Mg2SiO4 (Pnma, forsterite, Mg(2)-O(3), two longer bonds, for Mg-O) | lab-measured | bond length 2.22 Å
Ga2NiS4 (P-3m1, FeGa2S4 type, for Ga-S) | lab-measured | bond length 2.207 Å